Measured properties

| compound | piezoelectric coefficient d16 [pC/N], experimental |
|---|---|
| BiB3O6 (α, 298 K) | 13.9 |